Measured properties

[lab-measured] SiC (ceramic, α, sintered, 473 K): thermal conductivity = 67 W/(m K)